Researchers measured Cd (hcp) and found that its work function is 4.2 eV.